compound & method & effective paramagnetic moment [μB] \\
\hline
MnAs0.88P0.12 (P63/mmc, NiAs type, Curie-Weiss fit above 450 K, high-spin state, for Mn) & experiment & 4.5 \\